composition	formation enthalpy (experimental) [kJ/mol]
Tl2CO3 (monoclinic, 298 K)	-699